Experimental results

| composition | elastic constant C33 [GPa], measured |
|---|---|
| FeSO4(H2O)7 (monoclinic, 298 K) | 36 |
| TiO2 (P42/mnm, rutile, 298 K) | 483.95 |
| Na2Al2Si3O10(H2O)2 (natrolite, 298 K) | 138 |
| NaNH4SeO4(H2O)2 (orthorhombic, 293 K) | 20.74 |
| SiC (hexagonal) | 565 |
| (NH4)H2PO4 (tetragonal) | 32.4 |
| B6P (R-3m) | 360 |
| Al2O3 (300 K) | 500.8 |
| LiAlSi2O6 (spodumene, 298 K) | 287 |
| SbSI (paraelectric phase I, listed as constant-D stiffness, paraelectric phase, 295 K) | 49.5 |
| BaTiO3 (tetragonal, constant electric field, 298 K) | 160 |
| LiTaO3 (constant field, 298 K) | 278.1 |
| Zn | 61.6 |
| CaWO4 (I41/a, scheelite, 298 K) | 125 |
| Al2O3 (298 K) | 501.85 |
| KMg3AlSi3O10(OH)2 (phlogopite) | 52 |
| Gd2(MoO4)3 (orthorhombic, point group mm2) | 101 |
| KH2PO4 (KDP type) | 56.4 |
| Mg (hexagonal) | 59.4 |
| BaTiO3 (tetragonal, constant electric field (E = 0)) | 165 |
| Li2B4O7 | 56.8 |
| Si3N4 (P63/m, β, whiskers) | 600 |
| Al2O3 (R-3c, corundum, 293 K) | 498 |
| Ba(NO2)2(H2O) | 29.9 |